Measured properties

formula	density (measured) [g/cm³]
NaAl(SO4)2	2.9
Be (given as specific gravity)	1.8
P3N5 (amorphous)	2.5
ZnSe (F-43m, zincblende)	5.3
BiSCl (Pnma, 298 K)	6
Mg0.8Fe1.2SiO4 (Pnma, olivine, printed as specific gravity)	3.9
MnB2	5.3
Mg2SiO4 (theoretical (full) density)	3.2
MnFe2(PO4)2(OH)2(H2O)8 (P21/c, pseudolaueite, measured specific gravity)	2.5
K2CrO4 (tarapacaite, calculated from X-ray cell)	2.7
K2Ca(CO3)2 (P63/mmc, fairchildite, X-ray density)	2.4
Mo2B5 (X-ray density from lattice constants)	7.5